Gd3Rh2 (high-temperature phase, measured unannealed) by measurement -> Curie-Weiss temperature 73 K
MgCr2O4 (spinel) by measurement -> Curie-Weiss temperature -350 K
NiMn2O4 (spinel) by measurement -> Curie-Weiss temperature -392 K
NiCl2 by measurement -> Curie-Weiss temperature 67 K
PbMn0.3Nb0.3Ti0.4O3 (ceramic, tetragonal perovskite, approximate, from susceptibility at 300-800 K) by measurement -> Curie-Weiss temperature 24 K
FeF3 (rhombohedral) by measurement -> Curie-Weiss temperature -610 K
EuO by measurement -> Curie-Weiss temperature 80 K
HoRh (Pm-3m) by measurement -> Curie-Weiss temperature -3 K
TbPd3S4 (Pm-3n, NaPt3O4 type) by measurement -> Curie-Weiss temperature -9 K
TbFe6Ge6 by measurement -> Curie-Weiss temperature 5 K
LuCoSn (Pnma, TiNiSi type) by measurement -> Curie-Weiss temperature 31 K
GdCu4Al8 (I4/mmm, ThMn12 type) by measurement -> Curie-Weiss temperature -16 K
HoAgSe2 (polycrystal, ErAgSe2 type, Curie-Weiss fit 40-300 K) by measurement -> Curie-Weiss temperature -3.6 K
Nd by measurement -> Curie-Weiss temperature -15 K
GdNi1.85Fe0.15H3.8 (Fd-3m, MgCu2 type) by measurement -> Curie-Weiss temperature 25 K
CeTiO3 (Pnma, fit with temperature-independent term) by measurement -> Curie-Weiss temperature -5 K